Consider IrAs2, which has an energy gap of approximately 1.0 eV. The energy gap of IrMo3 is 0 eV, as it is metallic.